Reported measurements

## Cu2HgI4 (α (high-temperature, disordered sphalerite-like))
Experimental results
unit cell: a = 6.1 Å

## GeSe (B16)
Experimental results
unit cell: a = 10.82 Å, b = 3.83 Å, c = 4.39 Å

## SnS2 (P-3m1, CdI2 type)
Experimental results
unit cell: a = 3.64 Å

## La0.66Sr1.34CuO3.33 (powder, tetragonal oxygen-deficient K2NiF4 type, tetragonal subcell; superstructure present)
Experimental results
unit cell: a = 3.76 Å, c = 12.91 Å

## (W0.6667Sc0.3333)2AlC (powder, i-MAX, monoclinic C2/c)
Experimental results
unit cell: a = 9.37 Å, b = 5.4 Å, c = 13.96 Å

## Ba8Rh1.2Ge42.8 (clathrate type I, 298 K)
Experimental results
unit cell: a = 10.71 Å

## HgIn2Te4 (I-4, defect chalcopyrite, structure assignment marked uncertain, 298 K)
Experimental results
unit cell: a = 6.19 Å, c = 12.37 Å

## S (S(r), orthorhombic, oF128)
Experimental results
unit cell: a = 10.46 Å, b = 12.87 Å, c = 24.49 Å

## Ta5Ge3 (I4/mcm, α)
Experimental results
unit cell: a = 6.6 Å, c = 12.01 Å

## PbTiO3 (Pm-3m, cubic perovskite, cubic phase)
Experimental results
unit cell: a = 3.96 Å

## Bi2Sr2Ca2Cu3O10 (Bi2223)
Experimental results
unit cell: a = 5.39 Å, b = 5.39 Å, c = 37.1 Å

## NaNbO3 (powder, orthorhombic, Pbcm, 573 K)
Experimental results
unit cell: a = 5.53 Å, b = 5.56 Å, c = 15.64 Å

## Sm3Ga5O12 (Ia-3d, garnet, 298 K)
Experimental results
unit cell: a = 12.43 Å

## YFe9Cr3 (I4/mmm, ThMn12 type)
Experimental results
unit cell: a = 8.45 Å, c = 4.75 Å

## GdFe2 (Fd-3m, MgCu2 type)
Experimental results
unit cell: a = 7.39 Å

## KRb2C60 (fcc, average of two samples)
Experimental results
unit cell: a = 14.35 Å

## TiAl3 (I4/mmm, D0_22)
Experimental results
unit cell: a = 3.84 Å, c = 8.58 Å

## NaCs2Co(NO2)6
Experimental results
unit cell: a = 10.72 Å

## Cs2LiBi(NO2)6 (J2_1 or related structure)
Experimental results
unit cell: a = 10.94 Å

## Co2TiGe (298 K)
Experimental results
unit cell: a = 5.82 Å

## Ca2MnO3.9F0.1 (I4/mmm, powder, K2NiF4 type, along a, 298 K)
Experimental results
unit cell: a = 3.69 Å

## CoBr2 (P-3m1, CdI2 type)
Experimental results
unit cell: a = 3.73 Å

## Nb4AlC3 (413 MAX phase)
Experimental results
unit cell: a = 3.12 Å, c = 24.11 Å

## Al12(SO4)5(OH)26(H2O)20 (zaherite)
Experimental results
unit cell: a = 18.48 Å, b = 19.45 Å, c = 3.77 Å